Laboratory data

| formula | density [g/cm³], experimental |
|---|---|
| Ba0.99Ce0.01HfO3 (ceramic, cubic) | 8.5 |
| RbTiOPO4 (KTP type) | 3.64 |